Laboratory data

In the laboratory, AlMo3 (cP8) shows a unit cell of a = 4.96 Å.
According to lab measurements, ThO2 has a unit cell of a = 5.6 Å.
According to lab measurements, LaSrFeO4 (K2NiF4 type) has a unit cell of a = 3.86 Å.
In the laboratory, VF2 (P42/mnm, rutile) shows a unit cell of a = 4.8 Å, c = 3.24 Å.
In the laboratory, MnNi (powder, 293 K) shows a unit cell of a = 3.743 Å, c = 3.531 Å.
In the laboratory, ZrCuSiAs (P4/nmm, ZrCuSiAs type) shows a unit cell of a = 3.674 Å, c = 9.571 Å.
According to lab measurements, MnSO4(H2O)4 (ilesite) has a unit cell of a = 5.94 Å, b = 13.76 Å, c = 8.01 Å.
In the laboratory, SrAg5 (P6/mmm, CaCu5 type) shows a unit cell of a = 5.675 Å, c = 4.619 Å.
According to lab measurements, KNdP4O12 (monoclinic) has a unit cell of a = 7.266 Å, b = 8.436 Å, c = 8.007 Å.
According to lab measurements, CaB6 (cubic) has a unit cell of a = 4.145 Å.
In the laboratory, Nd1.3Ba1.7Cu3O7.14 (tetragonal 1-2-3) shows a unit cell of a = 3.89 Å, c = 11.661 Å.
In the laboratory, Na2Hg3Si2S8 (tetragonal) shows a unit cell of a = 8.725 Å, c = 8.972 Å.
In the laboratory, Fe1.7Cr1.3O4 (Fd-3m, spinel, 293 K) shows a unit cell of a = 8.406 Å.
According to lab measurements, Ho1.162Fe4B4 (298 K) has a unit cell of a = 6.98 Å.
In the laboratory, Cu3SbS4 (F-43m, film, disordered zinc-blende) shows a unit cell of a = 5.28 Å.
According to lab measurements, Sr2Cu(BO3)2 (α) has a unit cell of a = 5.707 Å, b = 8.796 Å, c = 6.027 Å.
According to lab measurements, Cu2CrAl (Heusler, 298 K) has a unit cell of a = 5.812 Å.
According to lab measurements, K2HgNi(NO2)6 has a unit cell of a = 10.31 Å.
According to lab measurements, Rb2NaVF6 (Fm-3m, powder, elpasolite) has a unit cell of a = 8.468 Å.
In the laboratory, Al2TiO5 (pseudobrookite, Cmcm setting, 1293 K) shows a unit cell of a = 3.577 Å, b = 9.534 Å, c = 9.839 Å.
In the laboratory, SiO2 (P42/nbc, melanophlogite, tetragonal supercell) shows a unit cell of a = 26.82 Å, c = 13.37 Å.
In the laboratory, LaFe2Ge2 (I4/mmm, CeAl2Ga2 type) shows a unit cell of a = 4.11 Å, c = 10.581 Å.
According to lab measurements, CsAl(SO4)2(H2O)12 (Pa-3, H4_13 (alum)) has a unit cell of a = 12.33 Å.
According to lab measurements, NaBiSe2 (LiFeO2 type (NaCl superstructure or random)) has a unit cell of a = 5.852 Å.
According to lab measurements, Co2ZnO4 (spinel) has a unit cell of a = 8.124 Å.
In the laboratory, Nb0.1V0.9 shows a unit cell of a = 3.06 Å.
In the laboratory, CaAl2Si3O10(H2O)3 (scolecite, F1d1 setting, monoclinic) shows a unit cell of a = 18.51 Å, b = 18.97 Å, c = 6.53 Å.
According to lab measurements, La4Ge3Se8S4 (rhombohedral) has a unit cell of a = 19.898 Å, c = 8.298 Å.
In the laboratory, Na3ZrF7 (I4/mmm, α-Na3UF7 type) shows a unit cell of a = 5.31 Å, c = 10.5 Å.
In the laboratory, K2.0Ca1.7Na0.4Al5.3Si10.6O32(H2O)13.5 (phillipsite, 298 K) shows a unit cell of a = 9.865 Å, b = 14.3 Å, c = 8.668 Å.
In the laboratory, Na3AlF6 (cryolite) shows a unit cell of a = 5.402 Å, b = 5.596 Å, c = 7.756 Å.
In the laboratory, AlPO4(H2O)2 (metavariscite, monoclinic, axis setting with a shortest) shows a unit cell of a = 5.178 Å.